Experiments find that Ni (at 589 nm) has a reflectance of 63.4 %.
Experiment gives Ag (at 1500 nm, computed from measured optical constants) a reflectance of 98 %.
Experiment gives FeSbS (P21/c, at 640 nm, gudmundite, R2, higher of two polarisations, natural mineral) a reflectance of 54 %.
Experiments find that Pd9Te4 (P21/c, at 540 nm, telluropalladinite) has a reflectance of 50 %.
Experiment gives Cu (yellow light) a reflectance of 70 %.
Experiment gives Cu9S5 (at 600 nm, digenite, mean over natural samples, polished section, unpolarised) a reflectance of 20.3 %.
Experiment gives Bi2Te2S (R-3m, at 580 nm, tetradymite, R1, lower of the two polarised reflectances) a reflectance of 53.4 %.
Experiments find that Na8(AlSiO4)6Cl2 (at 16000 nm, sodalite) has a reflectance of 7 %.